compound & method & Seebeck coefficient [μV/K] \\
\hline
La2.16Ca0.811Te4 (polycrystal, 5.5e+20 carriers per cm³, 298 K) & experiment & -51 \\
Ni0.76Al0.24 (300 K) & experiment & 9.9 \\
Li0.6CoO2 (metallic composition, 298 K) & experiment & 40 \\